Experimental results

- Nb2O5: heat of fusion (measured) 24.59 kcal/mol
- Nb2O5: heat of fusion (measured) 24.2 kcal/mol
- Sn (white): heat of fusion (measured) 1.74 kcal/mol
- Zn: heat of fusion (measured) 1.8 kcal/mol
- HI: heat of fusion (measured) 0.686 kcal/mol
- Ho (P63/mmc, hcp): heat of fusion (measured) 2.9 kcal/mol
- Na2CrO4(H2O)10: heat of fusion (measured) 12.3 kcal/mol
- HF (solid): heat of fusion (measured) 1.094 kcal/mol